Values from experiment

Measurements on ZnSiF6(H2O)6 (R-3, at 589 nm, trigonal, I6_1 type, along c) yield a refractive index of 1.3956. Measurements on Cs3Cu2Sr(CNS)7 (at 589 nm, tetragonal, in the basal plane) yield a refractive index of 1.8525. By experiment, one obtains for TlBr0.457I0.543 (at 577 nm, 288 K) a refractive index of 2.6301. Measurements on NaAlSi2O6 (at 589 nm, jadeite, least principal value) yield a refractive index of 1.66. Measurements on Mg3Si4O10(OH)2 (talc, orientation-averaged, visible, relative to air) yield a refractive index of 1.57. Measurements on RbNa3(MoO4)2(H2O)9 (in the basal plane) yield a refractive index of 1.5865. By experiment, one obtains for Na2Ca2V10O28(H2O)21 (at 589 nm, least principal value) a refractive index of 1.74. Measurements on TlNO3 (at 589 nm, least principal value) yield a refractive index of 1.817. Measurements on Cu0.735Ni0.265 (at 589.3 nm, composition converted from 25 vol% Ni) yield a refractive index of 1.61. Measurements on Ba6Ti2Nb8O30 (at 643.8 nm, tetragonal tungsten bronze, in the basal plane) yield a refractive index of 2.314. Measurements on Au (at 546 nm) yield a refractive index of 0.4. Measurements on KTaO3 (at 405 nm, cubic) yield a refractive index of 2.382. Measurements on CaCO3 (R-3c, at 1761 nm, calcite, in the basal plane) yield a refractive index of 1.6297. By experiment, one obtains for Na2SiO3 (at 589 nm, orthorhombic, greatest principal value) a refractive index of 1.528. By experiment, one obtains for SrF2 (at 266 nm) a refractive index of 1.47. Measurements on Na2Mg(CO3)2 (R-3, at 589 nm, eitelite, in the basal plane) yield a refractive index of 1.6052. Measurements on Sb2O3 (at 589 nm, senarmontite) yield a refractive index of 2.09. By experiment, one obtains for CdS (at 589.3 nm, in the basal plane) a refractive index of 2.508. By experiment, one obtains for GaAs (at 850 nm) a refractive index of 3.7. By experiment, one obtains for Rb2Ce(SO4)3(H2O)2 (at 589 nm, greatest principal value) a refractive index of 1.698. Measurements on Ca4Al2O6Br2(H2O)10 (at 589 nm, in the basal plane) yield a refractive index of 1.556. Measurements on KMgCl3(H2O)6 (at 589 nm, carnallite, greatest principal value, 298 K) yield a refractive index of 1.494. By experiment, one obtains for PbMoO4 (at 600 nm, along c) a refractive index of 2.273. Measurements on Si (at 1370 nm) yield a refractive index of 3.5007. By experiment, one obtains for MgCO3(H2O)3 (at 589 nm, nesquehonite, middle principal value) a refractive index of 1.501. By experiment, one obtains for ZrSiO4 (at 589 nm, zircon, normal, non-metamict, greatest principal value) a refractive index of 1.984. By experiment, one obtains for CaAl2Si2O8 (at 589 nm, anorthite, least principal value) a refractive index of 1.577. By experiment, one obtains for CuGaSe2 (at 810 nm) a refractive index of 2.97. Measurements on Ca5Si6O16(OH)2(H2O)4 (C2221, at 589 nm, tobermorite, natural, biaxial positive, least principal value) yield a refractive index of 1.57. By experiment, one obtains for H2KFe(PO4)2(H2O)1 (at 589 nm, middle principal value) a refractive index of 1.614. By experiment, one obtains for C (Fd-3m, diamond, optical) a refractive index of 2.4. By experiment, one obtains for BaCl2(H2O)2 (at 589 nm, greatest principal value, 298 K) a refractive index of 1.658.